Measured properties

formula, source, band gap [eV]
"HfO2 (amorphous, electron energy loss spectroscopy)", measured, 5.7
"CdTe (extrapolated to 0 K, Varshni fit, 0 K)", measured, 1.61
SrBi2Ta2O9 (film), measured, 4.0
"Ga2O3 (C2/m, β, approximate value)", measured, 4.9
Pb2As2S5 (polycrystal), measured, 1.64
"Xe (solid, Wannier exciton series limit, exciton absorption spectra)", measured, 9.28
SiO2, measured, 8.5
Ba3InPbNbO9, measured, 1.5
"SnTe (Fm-3m, rock-salt, direct, 300 K)", measured, 0.18
"InP (direct, extrapolated to 0 K, 0 K)", measured, 1.42
In2S3, measured, 2.1
"CuSbSe2 (film, solvothermally prepared)", measured, 1.05
"CuGa3S5 (amorphous, film, spray pyrolysis)", measured, 1.8
"GaAs (E0 transition, extrapolated to 0 K by Varshni fit to data from 77 K up, photoreflectance, 0 K)", measured, 1.51
"HgTlS2 (thermal gap, conductivity)", measured, 1.28
"CuInSSe (film, solar cell absorber layer, 298 K)", measured, 1.27